{"formula": "V", "source": "experimental", "Vickers hardness [kgf/mm²]": 55}
{"formula": "TiN (cubic, inclusion in steel)", "source": "experimental", "Vickers hardness [kgf/mm²]": 2000}